compound	cohesive energy (experimental) [kJ/mol]
Nd (standard enthalpy of atomisation from the element's standard state, not 0 K energy)	328